formula	formation enthalpy (experimental) [kJ/mol]
CsHF2 (298 K)	-904
Al2S3 (298 K)	-724
MgCO3 (298 K)	-1110
FeSi (298 K)	-78
Hg8K	-105
ScH2	-200
LaNiCu4 (P6/mmm, CaCu5 type, 298 K)	-93
Ca(OH)2 (298 K)	-985